RbI (wavelength region 1-8 um, derived from dielectric constant) by measurement -> refractive index 1.62
CdS (at 694 nm) by measurement -> refractive index 2.42
CaF2 (polycrystal, at 486 nm, hot-pressed, 99.998% dense, 297 K) by measurement -> refractive index 1.437
GaAs (at 10000 nm, 293 K) by measurement -> refractive index 3.2702
MnCO3 (at 589 nm, rhodochrosite, along c) by measurement -> refractive index 1.6
Sn2P2S6 (at 632.8 nm, greatest principal value, 298 K) by measurement -> refractive index 3.0982
K2NaFe(CN)6 (at 589 nm, least principal value) by measurement -> refractive index 1.58
Mg7F2Si3O12 (at 589 nm, least principal value) by measurement -> refractive index 1.598
SmF3 (at 589 nm, least principal value) by measurement -> refractive index 1.575
CaMn(CO3)2 (R-3, at 589 nm, kutnohorite, along c) by measurement -> refractive index 1.535
SrB6O10(H2O)4 (at 589 nm, tunellite, middle principal value) by measurement -> refractive index 1.534
CaCO3 (R-3c, at 450 nm, calcite, along c) by measurement -> refractive index 1.493